By experiment, one obtains for Ta ((110) face) a work function of 4.75 eV.